Experimental results

## K (heat of atomization)
Lab-measured results
cohesive energy: 90 kJ/mol

## Be (enthalpy of atomization at 298 K, 298 K)
Lab-measured results
cohesive energy: 324.3 kJ/mol